Reported measurements

- Ag (film, at 220 nm, evaporated): extinction coefficient (measured) 1.3
- Au (at 632.8 nm): extinction coefficient (measured) 3.6
- Ni (film, at 1670 nm, evaporated): extinction coefficient (measured) 6.2
- SiO2 (at 8200 nm, quartz, in the basal plane): extinction coefficient (measured) 0.53
- Ge (at 413 nm, bulk sample): extinction coefficient (measured) 1.9
- Au (film, at 440 nm): extinction coefficient (measured) 1.9
- Zn (at 254 nm): extinction coefficient (measured) 1.2
- SiO2 (amorphous, film, at 350 nm): extinction coefficient (measured) 0.00077
- Al (at 10000 nm): extinction coefficient (measured) 96
- SiO0.86N0.24 (film, at 248 nm): extinction coefficient (measured) 0.46
- SiO2 (at 7800 nm, quartz, in the basal plane): extinction coefficient (measured) 0.058
- Cu (film, at 700 nm, evaporated): extinction coefficient (measured) 4